Yb0.35Co4Sb12 (polycrystal, skutterudite, hot-pressed) | measured | nanoindentation hardness 5.8 GPa